Experimental results

compound, source, elastic constant C11 [GPa]
InAs (300 K), experimental, 86.77
Pt (300 K), experimental, 346.7
"Ar (solid, 0 K)", experimental, 4.39
Bi (298 K), experimental, 62.8